As measured, CdBr2 (R-3m, trigonal) is found to have a unit cell of a = 3.965 Å, c = 18.7 Å.
As measured, IrSbSe (pyrite-type derivative, ordered, 298 K) is found to have a unit cell of a = 6.184 Å.
As measured, Li8Ba12N6Na15 (R-3m, 293 K) is found to have a unit cell of a = 12.341 Å.
As measured, Nd2NiO4 (tetragonal) is found to have a unit cell of a = 3.81 Å, c = 12.31 Å.
PtNi3 (Pm-3m, L1_2) was studied experimentally, and its unit cell equals a = 3.65 Å.
As measured, Tl2Ba2CaCu2O8 (I4/mmm, 2212, refined with Cu on Tl site and about 12% Tl on Ca site, 90 K) is found to have a unit cell of a = 3.849 Å, c = 29.241 Å.
As measured, Nd3Sr6Cu6O17 (orthorhombic) is found to have a unit cell of a = 3.755 Å, b = 11.488 Å, c = 20.098 Å.
ThS2 (powder, PbCl2 type) was studied experimentally, and its unit cell equals a = 4.283 Å.
Ba(Ca0.5W0.5)O3 (Fm-3m, (NH4)3FeF6 type) was studied experimentally, and its unit cell equals a = 8.39 Å.
Ni3V2O8 (powder) was studied experimentally, and its unit cell equals a = 8.24 Å, b = 11.38 Å.
DyOBr (P4/nmm, PbFCl type) was studied experimentally, and its unit cell equals a = 3.867 Å, c = 8.219 Å.
As measured, (Bi0.8Pb0.2)2Sr2Ca2Cu3O10 (O10+delta) is found to have a unit cell of a = 5.413 Å, b = 5.413 Å, c = 37.1 Å.
As measured, NiZnTiO4 (Fd-3m, spinel) is found to have a unit cell of a = 8.42 Å.
As measured, Ga7Cs (R-3m) is found to have a unit cell of a = 6.62 Å, c = 29.045 Å.
As measured, HgSb4S8 (livingstonite) is found to have a unit cell of b = 3.98 Å, c = 21.6 Å.
As measured, Fe2SiO4 (fayalite) is found to have a unit cell of a = 4.82 Å, b = 10.48 Å, c = 6.09 Å.
Bi4Ti3O12 (powder, orthorhombic) was studied experimentally, and its unit cell equals a = 5.448 Å, b = 32.81 Å, c = 5.41 Å.
As measured, Sm6MnGe2S14 (hexagonal) is found to have a unit cell of c = 5.75 Å.
Ba(Ce0.5Pa0.5)O3 (Fm-3m, (NH4)3FeF6 type ordered perovskite) was studied experimentally, and its unit cell equals a = 8.8 Å.
As measured, Mg1.75Mn0.25Ni (powder, hexagonal Mg2Ni type, nanocrystalline, mechanically alloyed and annealed) is found to have a unit cell of a = 5.185 Å, c = 13.097 Å.
As measured, SnO2 (film, tetragonal, F-doped, spray pyrolysis) is found to have a unit cell of c = 3.197 Å.
As measured, SmBa2Cu3O7 (ceramic, layered perovskite) is found to have a unit cell of c = 11.789 Å.
Bi2Sr2.5Ca0.5Cu2O8 (orthorhombic, oxygen excess y unspecified (O8+y)) was studied experimentally, and its unit cell equals a = 5.399 Å, b = 5.414 Å, c = 30.904 Å.
CsMnF3 (P63/mmc, hexagonal BaTiO3 type (CsMnF3 I)) was studied experimentally, and its unit cell equals a = 6.22 Å.
As measured, Ca7.8Na2.9K0.2Mg0.1Si77.6Al18.3Fe0.1O192(H2O)70 (boggsite) is found to have a unit cell of a = 20.236 Å, b = 23.798 Å, c = 12.798 Å.
As measured, SrHo2S4 (CaFe2O4 type) is found to have a unit cell of a = 11.89 Å, b = 14.27 Å, c = 3.98 Å.
Sn2P2S6 (monoclinic, first modification) was studied experimentally, and its unit cell equals b = 7.493 Å.
As measured, TlSb3S5 is found to have a unit cell of a = 7.23 Å, b = 15.55 Å, c = 8.95 Å.
As measured, TbMn2O5 (18 K) is found to have a unit cell of a = 7.34 Å, b = 8.52 Å, c = 5.69 Å.
As measured, BiFeO3 (R3c, ceramic, 298 K) is found to have a unit cell of a = 5.571 Å, c = 13.872 Å.
As measured, UOCl2 (powder, PaOCl2 type, orthorhombic) is found to have a unit cell of a = 15.255 Å, b = 17.828 Å, c = 3.992 Å.
As measured, Ti0.55Ir0.45 (CuAuI type) is found to have a unit cell of a = 4.2 Å, c = 3.37 Å.